When Y2.97Nd0.03Al5O12 (ceramic, 1.0 at% Nd:YAG, 873 K) is measured, the thermal conductivity is 3.38 W/(m K).
Researchers measured Fe2SiO4 (fayalite, average of literature measurements, mostly 20-35 C, 298 K) and found that its thermal conductivity is 3.5 W/(m K).
When BN (ceramic, hexagonal, hot-pressed, 97% BN, parallel to molding pressure, 1251 K) is measured, the thermal conductivity is 15.5 W/(m K).
Researchers measured CaO (Fm-3m, rock salt, 293 K) and found that its thermal conductivity is 29 W/(m K).